Experimental results

According to lab measurements, CaCO3 (at 589 nm, aragonite, least principal value) has a refractive index of 1.531.